Reported measurements

composition & method & Néel temperature [K] \\
\hline
La0.5Ca0.5MnO3 (approximate, first-order ferromagnetic to charge-ordered antiferromagnetic on cooling) & experiment & 150 \\
Pb(Fe0.5Ta0.5)O3 & experiment & 180 \\